Measurements on Zr (hexagonal) yield a unit cell of a = 3.232 Å, c = 5.147 Å.

By experiment, one obtains for Na2Te (Fm-3m, CaF2 type) a unit cell of a = 7.33 Å.

Measurements on Ni3Al (Pm-3m, L1_2, 298 K) yield a unit cell of a = 3.589 Å.

By experiment, one obtains for Y0.41Th0.59B6 (cubic) a unit cell of a = 4.105 Å.

Measurements on Mo31Cr18Co51 (R-3, R) yield a unit cell of a = 10.903 Å, c = 19.342 Å.

By experiment, one obtains for HgTi3 (Pm-3n, A15, gamma phase, 540-760 C) a unit cell of a = 5.189 Å.

By experiment, one obtains for ErVO4 (I41/amd, zircon) a unit cell of a = 7.103 Å, c = 6.305 Å.

Measurements on Al(OH)3 (bayerite, simple hexagonal cell, limited data) yield a unit cell of a = 5.047 Å, c = 4.73 Å.

Measurements on Fe5Si3 (P63/mcm, Mn5Si3 type) yield a unit cell of a = 6.755 Å, c = 4.716 Å.

Measurements on Pb3O4 (P-4b2, tetragonal) yield a unit cell of a = 8.8 Å, c = 6.56 Å.

By experiment, one obtains for Fe3Ga1.15Sb0.85 (hexagonal) a unit cell of a = 4.094 Å, c = 5.084 Å.

Measurements on Tl0.5Bi0.5Sr2Ca2Cu3O9 (P4/mmm, tetragonal) yield a unit cell of a = 3.8 Å, c = 15 Å.

Measurements on LiIO3 (E2_3) yield a unit cell of a = 5.48 Å, c = 5.17 Å.

By experiment, one obtains for CaNiBN (tetragonal) a unit cell of a = 3.536 Å.

Measurements on CaHPO4(H2O)2 (brushite, monoclinic) yield a unit cell of b = 15.15 Å.

By experiment, one obtains for Ni3Si (Pm-3m, Cu3Au type) a unit cell of a = 3.507 Å.